Values from experiment

According to lab measurements, Bi0.5Na0.4K0.1TiO3 (ceramic, perovskite, poled) has a piezoelectric coefficient d33 of 151 pC/N.

According to lab measurements, BaTiO3 (ceramic, perovskite, poled) has a piezoelectric coefficient d33 of 190 pC/N.

In the laboratory, CaBi4Ti4O15 (ceramic, Aurivillius bismuth-layered, textured by templated grain growth) shows a piezoelectric coefficient d33 of 45 pC/N.

In the laboratory, K0.4536Na0.4536Li0.0528Ag0.04Nb0.96Sb0.04O3 (ceramic, perovskite) shows a piezoelectric coefficient d33 of 195 pC/N.

In the laboratory, Ba0.85Ca0.15Ti0.9Hf0.1O3 (ceramic, rhombohedral-orthorhombic-tetragonal phase boundary, 298 K) shows a piezoelectric coefficient d33 of 540 pC/N.

In the laboratory, Bi0.5Pb0.5Sc0.25Fe0.25Ti0.5O3 (film, perovskite, effective value, sol-gel film on platinized Si substrate) shows a piezoelectric coefficient d33 of 40 pC/N.

In the laboratory, BaTiO3 (orthorhombic, engineered domain configuration, [001]c poled, high field over 20 kV/cm, maximum vs temperature, along [001], 273 K) shows a piezoelectric coefficient d33 of 500 pC/N.

According to lab measurements, Na0.49Bi0.49Sr0.02TiO3 (ceramic, perovskite) has a piezoelectric coefficient d33 of 96 pC/N.

According to lab measurements, PbSn0.28Ti0.52Mg0.0667Nb0.1333O3 (ceramic) has a piezoelectric coefficient d33 of 140 pC/N.

In the laboratory, BaTiO3 (P4mm, tetragonal perovskite, along [111], 298 K) shows a piezoelectric coefficient d33 of 180 pC/N.

In the laboratory, PbMg0.2333Nb0.4667Ti0.3O3 (commercial PMN-30PT, Cerac., [001]-oriented, along [001]) shows a piezoelectric coefficient d33 of 1500 pC/N.

In the laboratory, BaTiO3 (ceramic, commercial ceramic, 298 K) shows a piezoelectric coefficient d33 of 160 pC/N.

In the laboratory, Bi0.36Pb0.6144Li0.0256Sc0.36Ti0.6144Nb0.0256O3 (ceramic, perovskite) shows a piezoelectric coefficient d33 of 465 pC/N.

In the laboratory, Bi0.75Ba0.25Fe0.75Ti0.25O3 (ceramic, doped with 0.1 wt% MnO2) shows a piezoelectric coefficient d33 of 116 pC/N.

In the laboratory, BaTiO3 (tetragonal, engineered neutral domains, domain size 22 um, along [111], 298 K) shows a piezoelectric coefficient d33 of 256 pC/N.

According to lab measurements, Bi3.96Ti2.9W0.1O12 (ceramic, MnO2 added, before 500 °C exposure, 298 K) has a piezoelectric coefficient d33 of 18 pC/N.

According to lab measurements, SrBi4Ti4O15 (ceramic, four-layered Aurivillius, hydrothermal powder, sintered at 1100 C, randomly oriented grains) has a piezoelectric coefficient d33 of 19 pC/N.

According to lab measurements, Pb0.96La0.04(Zr0.55Ti0.45)0.99O3 (ceramic) has a piezoelectric coefficient d33 of 490 pC/N.

According to lab measurements, ZnO (P63mc, film, wurtzite, effective d33,f, film clamped to substrate) has a piezoelectric coefficient d33 of 5.9 pC/N.

In the laboratory, (K0.5Na0.5)0.95Li0.05Nb0.93Sb0.07O3 (ceramic, 001-textured, F001 91%) shows a piezoelectric coefficient d33 of 331 pC/N.

In the laboratory, LiNbO3 shows a piezoelectric coefficient d33 of 6.1 pC/N.

In the laboratory, Pb0.988(Ti0.48Zr0.52)0.976Nb0.024O3 (ceramic, poled ceramic) shows a piezoelectric coefficient d33 of 374 pC/N.

In the laboratory, Pb3MgNb2O9 (ceramic, perovskite) shows a piezoelectric coefficient d33 of 50 pC/N.

According to lab measurements, Na0.426K0.06Bi0.486Ba0.028TiO3 (ceramic, perovskite) has a piezoelectric coefficient d33 of 191 pC/N.

In the laboratory, Ba0.94Ca0.06Ti0.9Sn0.1O3 (ceramic, R-O-T phase boundary) shows a piezoelectric coefficient d33 of 600 pC/N.

In the laboratory, PbZn0.3067Nb0.6133Ti0.08O3 (along [111], 298 K) shows a piezoelectric coefficient d33 of 82 pC/N.

In the laboratory, PbZn0.3067Nb0.6133Ti0.08O3 (PZN-8%PT, domain-engineered crystal) shows a piezoelectric coefficient d33 of 2890 pC/N.

In the laboratory, K0.45Na0.45Li0.05Ag0.05Nb0.95Ta0.05O3 (ceramic, perovskite, 298 K) shows a piezoelectric coefficient d33 of 190 pC/N.

In the laboratory, Bi0.5Na0.5TiO3 (ceramic) shows a piezoelectric coefficient d33 of 64 pC/N.

In the laboratory, K0.465Na0.465Li0.05Ag0.02Nb0.95Ta0.05O3 (ceramic, perovskite, 298 K) shows a piezoelectric coefficient d33 of 223 pC/N.

In the laboratory, Sr0.53Ba0.47Nb2O6 (ceramic, tungsten bronze, textured 92%, TGG) shows a piezoelectric coefficient d33 of 84 pC/N.

According to lab measurements, Bi0.7Ba0.3Fe0.7Ti0.3O3 (ceramic, doped with 1.0 mol% Mn) has a piezoelectric coefficient d33 of 177 pC/N.